When Bi0.3Pb0.7Mn0.3Ti0.7O3 (cubic perovskite, at the tetragonal-cubic transition, 700 K) is measured, the unit cell is a = 3.94 Å.